Laboratory data

Experiment gives YVO4 (300 K) a unit cell of a = 7.119 Å, c = 6.29 Å. Experiment gives K0.001Na0.064Ca0.753Mg0.792Mn0.006Fe0.263Ti0.035Al0.385Si1.731O6 (augite) a unit cell of a = 9.707 Å, b = 8.858 Å, c = 5.274 Å.